GaCl2 | measured | melting point 172 °C